Experiment gives CaMg2Cl6(H2O)12 (tachyhydrite) a unit cell of a = 10.136 Å, c = 17.318 Å.